Researchers measured SiO2 (liquid metal, in ultrahigh vacuum, with In, 429 K) and found that its work of adhesion is 0.208 J/m².
When BN (hexagonal, liquid metal, nonreactive, with Sn, 1323 K) is measured, the work of adhesion is 0.06 J/m².
Researchers measured SiO2 (liquid metal, in He-5%H2, with Ag, 1373 K) and found that its work of adhesion is 0.174 J/m².
When Al2O3 (liquid metal, at metal's melting point, with Cu) is measured, the work of adhesion is 0.49 J/m².